Values from experiment

formula, source, band gap [eV]
"CdS (P63mc, wurtzite, 300 K)", experimental, 2.48
"CdS (film, chemical bath deposited buffer layer)", experimental, 2.4
CdSe, experimental, 1.77
"B (R-3m, β-rhombohedral, from band scheme based on experiment)", experimental, 1.56
AgGaSe2, experimental, 1.66
CuInTe2 (chalcopyrite), experimental, 1.02
"NaCl (Fm-3m, rocksalt, direct, Γ15(3/2)-Γ1 interband threshold, optical absorption, 80 K)", experimental, 8.4
Cs2SnI3Br3, experimental, 1.43
La4Ge3Se10S2 (rhombohedral), experimental, 1.9
"Hg0.8Cd0.2Te (F-43m, zincblende, 300 K)", experimental, 0.17
CdI2, experimental, 3.5
"SiC (R3m, 24R, exciton energy gap, 8 K)", experimental, 2.73
Ru2Si3 (300 K), experimental, 1.1
"MoTe2 (indirect, bulk)", experimental, 0.9
NiO (charge-transfer insulator), experimental, 4.0
"PbSe (cubic, 298 K)", experimental, 0.28
"BiOI (P4/nmm, matlockite, indirect, approximate value)", experimental, 1.7
"CdIn2S4 (indirect, photovoltaic effect, 300 K)", experimental, 2.11
"Ag2S (P21/c, β, monoclinic, approximate)", experimental, 1.3
"C (Fd-3m, diamond, approximate, 298 K)", experimental, 5.4
CdS (macroscopic crystal), experimental, 2.5
"Mg0.86Zn0.14O (film, epitaxial film grown at 750 C)", experimental, 6.0
"AlN (P63mc, wurtzite, 300 K)", experimental, 6.14
"WO3 (tetragonal, approximate, 1023 K)", experimental, 1.8
"TiO2 (I41/amd, anatase, stated as direct, 298 K)", experimental, 3.3
Cs3Sb (approximate value), experimental, 1.6
WO3, experimental, 2.8
Tl2SiSe3, experimental, 2.1
"SnS (film, orthorhombic, indirect, chemical bath deposited)", experimental, 1.12
"CdGeAs2 (photoconductivity, 295 K)", experimental, 0.5
"GaAs (extrapolated to 0 K, 0 K)", experimental, 1.52
SnSe2, experimental, 1.02